Values from experiment

## Pb(Mg0.3Nb0.6Ti0.1)O3 (film, 375 nm thick)
Measured results
breakdown field: 1700 kV/cm

## Bi0.6Ba0.4Fe0.6Ti0.34Zn0.02Ta0.04O3 (ceramic)
Measured results
breakdown field: 160 kV/cm

## AgNbO3 (ceramic, grain size about 1.19 um)
Measured results
breakdown field: 273 kV/cm

## (Bi0.2Na0.2K0.2Ba0.2Ca0.2)TiO3 (ceramic, flash-sintered)
Measured results
breakdown field: 129 kV/cm

## InSb (F-43m, zinc blende, approximate)
Measured results
breakdown field: 1 kV/cm

## BaTiO3 (film, perovskite, sputtered at 350 C, ultrafine columnar grains)
Measured results
breakdown field: 7000 kV/cm